When SrO (Fm-3m, rock salt) is measured, the electronic permittivity is 3.3.